Measurements on TiC (Fm-3m, NaCl type) yield a melting point of 3020 °C.
By experiment, one obtains for MoF5 (monoclinic) a melting point of 46 °C.
By experiment, one obtains for CrB (Cmcm, CrB type) a melting point of 2090 °C.
By experiment, one obtains for AgI (β, cubic) a melting point of 556 °C.
Measurements on TlSbTe2 (R-3m) yield a melting point of 480 °C.
By experiment, one obtains for NaNO3 (freezing point) a melting point of 312 °C.
Measurements on FeSi (P213, B20, FeSi type) yield a melting point of 1420 °C.
By experiment, one obtains for KNO2 a melting point of 436 °C.
Measurements on MgO yield a melting point of 2840 °C.
Measurements on Ba(OH)2 (monoclinic) yield a melting point of 408 °C.
Measurements on NbSi2 yield a melting point of 2000 °C.
By experiment, one obtains for K2CO3 a melting point of 909 °C.